Experimental results

Nb (low-temperature branch, for H, 30 to 60 K) by measurement -> activation energy of diffusion 65 meV
RbC24 (stage-2 graphite intercalation compound, in-plane diffusion in molten alkali layer, for Rb, in the basal plane) by measurement -> activation energy of diffusion 63 meV
Mg2NiH4 (β', for H, 530 to 688 K) by measurement -> activation energy of diffusion 158 meV
TiFeH1.03 (β, for H, 350 to 413 K) by measurement -> activation energy of diffusion 330 meV